| formula | resistivity [μΩ cm], experimental |
|---|---|
| La (P63/mmc, α, double hexagonal close-packed, 298 K) | 57 |
| Au (under normal conditions) | 2.3 |
| Ag (high purity, given as conductivity, 300 K) | 1.5 |
| Cu (773 K) | 5.5 |
| LaNiO3 (approximate, 77 K) | 70 |
| Ag (273 K) | 1.5 |
| Al (rolled, 288 K) | 2.9 |
| Mo (Im-3m, bcc, 1273 K) | 32 |
| Fe0.980Si0.020 | 25 |
| Fe0.9905Ni0.0095 (400 K) | 19 |
| Au0.9Pt0.1 | 12 |
| NiSi2 (Fm-3m, film, CaF2 type, epitaxial film on Si) | 35 |
| Cu0.6Ni0.4 (295 K) | 52 |
| Cd (in the basal plane, 273 K) | 6.4 |
| Bi (373 K) | 160 |
| As (in the basal plane, 300 K) | 28 |
| Bi (293 K) | 129 |
| Au (fcc, 293 K) | 2.4 |
| Na (ideal, residual resistivity subtracted, 295 K) | 4.8 |
| K (273 K) | 6.3 |
| Ag (293 K) | 1.6 |
| Au (373 K) | 2.9 |
| Ag (293 K) | 1.6 |
| Zn (hexagonal, 293 K) | 6.1 |
| Ta (bcc, 293 K) | 14 |
| Fe (conductivity, between 0 and 25 C) | 9.8 |
| K (300 K) | 7.5 |
| Li (cubic, purest metal, from measured resistivity-temperature coefficient product, 273 K) | 8.5 |
| Cu0.7Zn0.3 (30% Zn, 900 K) | 18 |
| Bi (73 K) | 35 |
| Ni (Fm-3m, fcc, 273 K) | 6.2 |
| Sn (drawn, 373 K) | 15 |